{"formula": "Ca5Si2O7(CO3)2 (P21/c, tilleyite, shortest of several, C(2)-O(2), for C-O)", "source": "experimental", "bond length [Å]": 1.27}
{"formula": "NaLi2BO3 (P21/c, shortest of three B-O distances, for B-O)", "source": "experimental", "bond length [Å]": 1.37}
{"formula": "VO (NaCl type, for V-O)", "source": "experimental", "bond length [Å]": 2.05}
{"formula": "Be3P2 (anti-Mn2O3 type, for Be-P)", "source": "experimental", "bond length [Å]": 2.2}
{"formula": "CdSe (P63mc, wurtzite, three basal bonds, for Cd-Se)", "source": "experimental", "bond length [Å]": 2.63}
{"formula": "FeCl2(H2O)4 (P21/c, shorter Fe-O distance, for Fe-O)", "source": "experimental", "bond length [Å]": 2.09}
{"formula": "CaNi(CN)4(H2O)5 (C4 site, for Ni-C)", "source": "experimental", "bond length [Å]": 1.863}
{"formula": "FeF2 (distorted rutile, four longer Fe-F bonds, for Fe-F)", "source": "experimental", "bond length [Å]": 2.12}
{"formula": "Ta6Cl15 (terminal Cl linking clusters, for Ta-Cl)", "source": "experimental", "bond length [Å]": 2.56}
{"formula": "Ca (fcc, for Ca-Ca)", "source": "experimental", "bond length [Å]": 3.93}
{"formula": "Br (orthorhombic, for Br-Br)", "source": "experimental", "bond length [Å]": 2.27}
{"formula": "Mg0.75Fe1.10Mn0.15SiO4 (Pnma, olivine (hortonolite), M1 site, polyhedron mean, for (Fe,Mg)-O)", "source": "experimental", "bond length [Å]": 2.135}
{"formula": "Ag (fcc, for Ag-Ag, 293 K)", "source": "experimental", "bond length [Å]": 2.888}
{"formula": "LiF (for Li-F, 1023 K)", "source": "experimental", "bond length [Å]": 2.069}
{"formula": "LaB6 (Pm-3m, CaB6 type, interoctahedral, for B-B)", "source": "experimental", "bond length [Å]": 1.656}
{"formula": "WO3 (P21/c, γ, monoclinic, distorted ReO3 type, shortest of six in distorted octahedron, for W-O, 298 K)", "source": "experimental", "bond length [Å]": 1.72}
{"formula": "AgNpO2(SeO3) (β, Np(1) neptunyl bond, for Np-O)", "source": "experimental", "bond length [Å]": 1.867}
{"formula": "Na2MnF5 (equatorial F, medium bond, second Mn site, for Mn-F)", "source": "experimental", "bond length [Å]": 1.849}
{"formula": "ZrSiO4 (high-pressure phase, longer of two Zr-O distances, for Zr-O)", "source": "experimental", "bond length [Å]": 2.26}
{"formula": "HoBi (Fm-3m, NaCl type (B1), for Ho-Bi)", "source": "experimental", "bond length [Å]": 3.11}
{"formula": "TiO2 (I41/amd, anatase, average over Ti-O bonds in bulk, for Ti-O)", "source": "experimental", "bond length [Å]": 1.95}
{"formula": "Fe2SiO4 (Pnma, olivine, M1 site, mean of six, for Fe-O)", "source": "experimental", "bond length [Å]": 2.161}
{"formula": "NaNdSiO4 (Pna21, orthorhombic, Pna21, average over 8-coordinate Nd sites, for Nd-O)", "source": "experimental", "bond length [Å]": 2.45}
{"formula": "La0.85Sr0.15FeO3 (La-O1 bond, for La-O)", "source": "experimental", "bond length [Å]": 2.4844}